Values from experiment

compound	Debye temperature (lab-measured) [K]
LaB6 (overall value for both sublattices, diffraction)	491